Experimental results

SiO2 (amorphous, vitreous silica, under 100 ppm water, 298 K) by measurement -> Poisson's ratio 0.165